W (conductivity, at zero frequency, 298 K) | experimental | resistivity 5.49 μΩ cm
VC (Fm-3m, B1) | experimental | resistivity 60 μΩ cm
Sn (504 K) | experimental | resistivity 22 μΩ cm
Dy (along c, 298 K) | experimental | resistivity 77.4 μΩ cm